Measured properties

| composition | cohesive energy [kcal/mol], measured |
|---|---|
| MnS (four-coordinate structure) | 185 |
| ZnO | 174 |
| Pd (enthalpy of formation of gaseous atoms at 298 K, 298 K) | 91 |
| Si (enthalpy of atomization at 298 K, 298.15 K) | 106 |